Experimental results

Task: give the experimental result for NiFe2O4 (Fd-3m, spinel, octahedral B site, mixed cation occupancy, for (Ni,Fe)-O).
Answer: bond length 2.036 Å

Q: What bond length has been measured for PuO2 (eight oxygen neighbours, for Pu-O)?
A: 2.34 Å.

Task: give the experimental result for Cu7S4 (anilite, Cu(4) site, two bonds, for Cu-S).
Answer: bond length 2.33 Å

Task: give the experimental result for SnHPO4 (shortest of several Sn-O distances, for Sn-O).
Answer: bond length 2.12 Å

Q: What bond length has been measured for Bi1.8Ce0.2Mo3O12 (powder, ordered defect scheelite, Mo(3)-O(12) bond, for Mo-O)?
A: 1.72 Å.

Task: give the experimental result for Rb2Pt(CN)4Cl0.3(H2O)3 (one of two inequivalent chain spacings, for Pt-Pt).
Answer: bond length 2.88 Å

Task: give the experimental result for TiS (hP4, for Ti-S).
Answer: bond length 2.48 Å

Task: give the experimental result for Ca(NH2BH3)2(NH3)2 (Pna21, orthorhombic, shorter of two Ca-N bonds to amidoborane, for Ca-N).
Answer: bond length 2.397 Å